- SrCO3 (orthorhombic): unit cell (lab-measured) a = 5.13 Å, b = 8.417 Å
- TaB (orthorhombic): unit cell (lab-measured) a = 3.28 Å, b = 8.671 Å, c = 3.156 Å